{"formula": "Bi12GeO20", "source": "experimental", "elastic constant C12 [GPa]": 29.42}
{"formula": "Al (cubic, adiabatic, 298 K)", "source": "experimental", "elastic constant C12 [GPa]": 61}
{"formula": "Cu (300 K)", "source": "experimental", "elastic constant C12 [GPa]": 121.7}
{"formula": "Er", "source": "experimental", "elastic constant C12 [GPa]": 29.4}
{"formula": "Be2SiO4 (R-3, phenacite, 298 K)", "source": "experimental", "elastic constant C12 [GPa]": 148}
{"formula": "Ge (Fd-3m, diamond)", "source": "experimental", "elastic constant C12 [GPa]": 50.9}
{"formula": "Bi12GeO20", "source": "experimental", "elastic constant C12 [GPa]": 30.5}
{"formula": "CdS (hexagonal, 298 K)", "source": "experimental", "elastic constant C12 [GPa]": 54.6}
{"formula": "Al (adiabatic, 373 K)", "source": "experimental", "elastic constant C12 [GPa]": 64.1}
{"formula": "TiSe2 (P-3m1, trigonal)", "source": "experimental", "elastic constant C12 [GPa]": 42}
{"formula": "KB5O8(H2O)4 (293 K)", "source": "experimental", "elastic constant C12 [GPa]": 22.9}
{"formula": "Al72Pd19.5Mn8.5 (icosahedral quasicrystal)", "source": "experimental", "elastic constant C12 [GPa]": 72.4}